Reported measurements

## MgO (Fm-3m, polycrystal, periclase, 298 K)
Measured results
shear modulus: 128.8 GPa